Experimental results

Experiments find that Pb2Ag3Sb3S8 (diaphorite) has a unit cell of a = 15.83 Å, b = 32.23 Å, c = 5.89 Å. Experiments find that Cu2CdGeSe4 (β, orthorhombic) has a unit cell of b = 6.871 Å. Experiments find that CaTiO3 (orthorhombic perovskite, 298 K) has a unit cell of a = 5.37 Å, b = 7.64 Å, c = 5.44 Å. Experiments find that Tl3Tm (Pm-3m, ordered Cu3Au type) has a unit cell of a = 4.655 Å. Experiment gives Ga2S3 (β, ordered wurtzite type) a unit cell of a = 6.38 Å, c = 18.09 Å. Experiments find that Pd2Sn (paolovite, Pbnm setting) has a unit cell of a = 8.11 Å, b = 5.662 Å, c = 4.324 Å. Experiments find that UO2 (stoichiometric, O/M 2.00, before reaction) has a unit cell of a = 5.47 Å. Experiments find that Li2Eu5O8 (α, B2/m setting, unique axis c) has a unit cell of a = 13.378 Å, b = 9.666 Å, c = 3.539 Å. Experiment gives ZrSe2 (P-3m1, CdI2 type) a unit cell of c = 6.133 Å. Experiments find that Ge4Sb2Te7 (trigonal) has a unit cell of a = 4.207 Å, c = 72.79 Å. Experiments find that NaHSi2O5(H2O)3 (kanemite, orthorhombic, natural) has a unit cell of a = 7.282 Å, b = 20.507 Å, c = 4.956 Å. Experiment gives PbS (Fm-3m, galena, synthetic, undoped) a unit cell of a = 5.926 Å.